UIr2Si2 has no energy gap: it is a metal.

URuAl has an energy gap of 0 eV. It is a metal.